formula	unit cell (measured)
Kr (Fm-3m, fcc)	a = 5.71 Å
RuSe2 (Pa-3, pyrite)	a = 5.933 Å
LiKPO3F	a = 5.438 Å, b = 4.972 Å, c = 13.869 Å
K5Fe2Te5 (Pa-3, cubic)	a = 17.09 Å
NiSb2 (marcasite, 298 K)	a = 5.184 Å
BaMoO4 (tetragonal)	a = 5.57 Å, c = 12.786 Å
Ti0.71Cr0.29N (Fm-3m, film, NaCl type, vacuum-arc coating, 0.5 kV bias, probably stressed)	a = 4.258 Å
BiOI (tP6)	a = 3.99 Å
Pb2(UO2)3(PO4)2(OH)4(H2O)3 (dumontite)	a = 8.16 Å, b = 16.73 Å, c = 7.02 Å